Experimental results

## Ca2MnO3.90F0.10 (I4/mmm, K2NiF4 type)
Experimental results
unit cell: a = 3.688 Å, c = 12.04 Å

## MnUO3.70 (cubic)
Experimental results
unit cell: a = 5.296 Å

## CuCrO4 (orthorhombic)
Experimental results
unit cell: a = 5.437 Å, b = 8.913 Å, c = 5.89 Å

## VTe2 (octahedral)
Experimental results
unit cell: a = 3.6 Å, c = 6.45 Å

## Li2SnS3 (monoclinic)
Experimental results
unit cell: a = 6.396 Å, b = 11.086 Å, c = 12.405 Å

## Ba10(ReO5)6F2 (P63cm, apatite)
Experimental results
unit cell: a = 10.83 Å, c = 7.855 Å

## AgSbTe2 (composition possibly Ag19Sb29Te52, 298 K)
Experimental results
unit cell: a = 6.078 Å

## MgIn2S4 (Fd-3m, spinel)
Experimental results
unit cell: a = 10.708 Å